Laboratory data

| formula | heat capacity [J/(mol K)], experimental |
|---|---|
| C (Fd-3m, film, diamond, high-quality CVD film, 300 K) | 6.195 |
| MgAl2O4 (Fd-3m, spinel, 296.31 K) | 114.3 |